RuGa₂ has a 0.42 eV band gap.

The band gap of CeORuP is 0 eV, as it is metallic.